Experimental results

(Pb(Mg0.3333Nb0.6667)O3)0.65(PbTiO3)0.35 (ceramic, randomly oriented ceramic) was studied experimentally, and its piezoelectric coefficient d33 equals 700 pC/N. As measured, Bi3.97Ce0.03Ti2.98(WNb)0.01O12 (ceramic, solid-phase sintered) is found to have a piezoelectric coefficient d33 of 40.2 pC/N. As measured, PbNb2O6 (ceramic, K-tungsten bronze, orthorhombic, poled) is found to have a piezoelectric coefficient d33 of 85 pC/N. As measured, K0.45Na0.55NbO3 (ceramic, orthorhombic perovskite, with 0.5 mol% K4CuNb8O23 added, poled ceramic, 298 K) is found to have a piezoelectric coefficient d33 of 100 pC/N. ZnO ((0001) face, bulk material) was studied experimentally, and its piezoelectric coefficient d33 equals 9.93 pC/N. Pb0.94Sr0.05La0.01(Zr0.60Ti0.40)O3 (ceramic, perovskite, poled, 97-98% dense) was studied experimentally, and its piezoelectric coefficient d33 equals 380 pC/N. As measured, Ba0.95Bi0.025K0.025TiO3 (ceramic, doped with 0.1 wt% Mn) is found to have a piezoelectric coefficient d33 of 76 pC/N. Ba0.85Ca0.15Hf0.1Ti0.9O3 (ceramic, perovskite, at R-(O)-T phase boundary, 298 K) was studied experimentally, and its piezoelectric coefficient d33 equals 550 pC/N. As measured, Pb0.57Bi0.43Ti0.57Sc0.43O3 (perovskite) is found to have a piezoelectric coefficient d33 of 1150 pC/N. (Ba0.85Ca0.15)(Ti0.9Zr0.1)O3 (ceramic, CeO2 sintering aid, sintered at 1350 C) was studied experimentally, and its piezoelectric coefficient d33 equals 600 pC/N. (Li0.04K0.44Na0.52)(Nb0.85Ta0.15)O3 (ceramic, perovskite) was studied experimentally, and its piezoelectric coefficient d33 equals 200 pC/N. Pb0.5Bi0.5Ti0.5Sc0.15Fe0.35O3 (ceramic, perovskite) was studied experimentally, and its piezoelectric coefficient d33 equals 172 pC/N. K0.8Na0.2NbO3 (orthorhombic, [001]c-poled multidomain) was studied experimentally, and its piezoelectric coefficient d33 equals 104.2 pC/N. As measured, LiTaO3 (trigonal 3m) is found to have a piezoelectric coefficient d33 of 8 pC/N. As measured, PbNb2O6 (ceramic, poled ceramic, thickness oscillation, depends on exact composition) is found to have a piezoelectric coefficient d33 of 80 pC/N. As measured, Pb(Mg0.2233Nb0.4467Ti0.33)O3 (along [001]) is found to have a piezoelectric coefficient d33 of 2400 pC/N. As measured, BaTiO3 (ceramic, perovskite, poled) is found to have a piezoelectric coefficient d33 of 190 pC/N. Bi4Ti3O12 (ceramic) was studied experimentally, and its piezoelectric coefficient d33 equals 3.5 pC/N. Na0.47Bi0.47Ba0.06TiO3 (rhombohedral-tetragonal phase coexistence (morphotropic boundary), along [001], 298 K) was studied experimentally, and its piezoelectric coefficient d33 equals 360 pC/N. SrBi4Ti4O15 (ceramic, poled ceramic) was studied experimentally, and its piezoelectric coefficient d33 equals 15 pC/N. As measured, K0.48Na0.52NbO3 is found to have a piezoelectric coefficient d33 of 160 pC/N. K0.5Na0.5NbO3 (ceramic, orthorhombic perovskite, poled, 92% dense, 298 K) was studied experimentally, and its piezoelectric coefficient d33 equals 110 pC/N. As measured, Sr0.92Gd0.053Bi4Ti4O15 (ceramic, poled, before annealing, with 0.2 wt% Cr2O3 added, 298 K) is found to have a piezoelectric coefficient d33 of 28 pC/N. PbZn0.3067Nb0.6133Ti0.08O3 ([111] oriented, along [111]) was studied experimentally, and its piezoelectric coefficient d33 equals 84 pC/N. As measured, BaTiO3 (ceramic, poled, ultrasonic frequency, 298 K) is found to have a piezoelectric coefficient d33 of 190 pC/N. As measured, Ca2Bi4Ti5O18 (ceramic) is found to have a piezoelectric coefficient d33 of 8.83 pC/N. CaBi2Nb2O9 (ceramic, Aurivillius bismuth-layered, conventional solid-state sintered) was studied experimentally, and its piezoelectric coefficient d33 equals 7.5 pC/N. As measured, BaTiO3 (ceramic, sintered at 1190 C, optimised) is found to have a piezoelectric coefficient d33 of 355 pC/N. K0.467775Na0.467775Li0.05445Ag0.01Nb0.99Ta0.01O3 (ceramic, perovskite) was studied experimentally, and its piezoelectric coefficient d33 equals 165 pC/N. NH4B5O8(H2O)4 was studied experimentally, and its piezoelectric coefficient d33 equals 6.9 pC/N. As measured, BaTiO3 (ceramic, tetragonal perovskite, polarized ceramic, 298 K) is found to have a piezoelectric coefficient d33 of 147 pC/N. Bi3.96Ce0.04Ti2.94W0.03Ta0.03O12 (ceramic, 298 K) was studied experimentally, and its piezoelectric coefficient d33 equals 24.7 pC/N.